As measured, Tl (isothermal) is found to have a bulk modulus of 36 GPa.

Co (hexagonal, adiabatic, from single-crystal elastic constants, Voigt average, 298 K) was studied experimentally, and its bulk modulus equals 190 GPa.